Reported measurements

compound & method & unit cell \\
\hline
AlB2 (P6/mmm, C32) & experiment & a = 3.01 Å, c = 3.25 Å \\
NbH2 (Fm-3m, CaF2 type) & experiment & a = 4.562 Å \\